{"formula": "KOH (298 K)", "source": "experimental", "standard entropy [J/(mol K)]": 81.2}